Experimental results

- CuBr (γ, for Cu-Br): bond length (measured) 2.464 Å